Measured properties

CaO (Fm-3m, lime, X-ray density from cell volume) | experimental | density 3.346 g/cm³
As (gray, 298 K) | experimental | density 5.778 g/cm³
Te (P3121, A8, 300 K) | experimental | density 6.245 g/cm³
Y3Fe5O12 (Ia-3d, garnet, theoretical density from lattice constant) | experimental | density 5.169 g/cm³
Se (amorphous, black amorphous) | experimental | density 4.3 g/cm³
Tl3SbS4 (P1, X-ray density) | experimental | density 6.45 g/cm³
Ag0.82La3GeS7 (hexagonal) | experimental | density 4.875 g/cm³
Ti (commercially pure grade) | experimental | density 4.5 g/cm³
Bi12GeO20 | experimental | density 9.2 g/cm³
N2 (α, cubic) | experimental | density 1.02 g/cm³
Zn3(AsO4)2 (288 K) | experimental | density 4.913 g/cm³
Al2TiO5 (orthorhombic, theoretical density) | experimental | density 3.77 g/cm³
CuSiO2(OH)2 (dioptase, natural mineral, specific gravity) | experimental | density 3.3 g/cm³
NiAs (niccolite, 273 K) | experimental | density 7.57 g/cm³
Mn2P2O7 (298 K) | experimental | density 3.707 g/cm³
Ca5(PO4)3(OH) (apatite, calculated from unit cell) | experimental | density 3.15 g/cm³
Mg2SiO4 (forsterite, at STP) | experimental | density 3.214 g/cm³
TiS2 | experimental | density 3.27 g/cm³
NiAl (Pm-3m, B2) | experimental | density 5.88 g/cm³
Ca2Mn(AsO4)2(H2O)2 (parabrandtite, measured specific gravity) | experimental | density 3.55 g/cm³
Mn2O3 (cubic, 298 K) | experimental | density 5 g/cm³
Tl2O3 | experimental | density 10.19 g/cm³
CdYb2S4 (Fd-3m, spinel) | experimental | density 5.79 g/cm³
Mn3O4 (I41/amd, hausmannite, 293 K) | experimental | density 4.873 g/cm³
K0.25VO0.75F2.25 (hexagonal bronze, approximate composition) | experimental | density 3.29 g/cm³
Re3B | experimental | density 19.4 g/cm³
Fe (purified, 99.95% Fe, annealed sheet) | experimental | density 7.88 g/cm³
SrCl2(H2O)6 (298 K) | experimental | density 1.96 g/cm³
CuSO4(H2O)5 (chalcanthite) | experimental | density 2.29 g/cm³
Tl2Fe3S4 (Ibam, Cs2Mn3S4 type, X-ray density) | experimental | density 6.15 g/cm³
BaF2 (Pnma, orthorhombic) | experimental | density 5.409 g/cm³
Cu2CdSnSe4 (tetragonal) | experimental | density 5.76 g/cm³